UAl₂Si₂ has no band gap: it is a metal.

Co₂CrAl is a metal (E_g = 0 eV).